Measured properties

[experimental] KBr: microindentation hardness = 7.4 kgf/mm²